## Al (approximate, rounded value)
Experimental results
Young's modulus: 70 GPa

## MgF2 (293 K)
Experimental results
Young's modulus: 142 GPa

## Al2O3 (sapphire, whisker, along fibre axis)
Experimental results
Young's modulus: 412 GPa

## Al (approximate)
Experimental results
Young's modulus: 72 GPa

## Al2O3 (whisker)
Experimental results
Young's modulus: 428 GPa

## UO2 (300 K)
Experimental results
Young's modulus: 220 GPa

## Fe (along [110], 298 K)
Experimental results
Young's modulus: 210 GPa

## Cu (polycrystal, oxygen-free grade C10100)
Experimental results
Young's modulus: 117 GPa

## WSe2 (suspended few-layer sheets, in the basal plane)
Experimental results
Young's modulus: 167 GPa

## W (Im-3m, bcc)
Experimental results
Young's modulus: 382 GPa

## Si3N4 (ceramic, hot pressed, negligible porosity, 298 K)
Experimental results
Young's modulus: 310 GPa

## SiO2 (amorphous, 273 to 373 K)
Experimental results
Young's modulus: 73 GPa

## Ho (298 K)
Experimental results
Young's modulus: 67 GPa

## Ag (Fm-3m, fcc)
Experimental results
Young's modulus: 79 GPa

## SiC (film, polycrystalline, equiaxed (110)- and (111)-textured grains)
Experimental results
Young's modulus: 456 GPa

## La (derived from other measured elastic data)
Experimental results
Young's modulus: 38 GPa